Experimental results

CuBeF4(H2O)5 (Cu chain sublattice at (0,0,0), ordering in applied field) was studied experimentally, and its Néel temperature equals 0.091 K.
FeTiO3 (R-3, ilmenite, natural ilmenite, lunar and terrestrial samples) was studied experimentally, and its Néel temperature equals 57 K.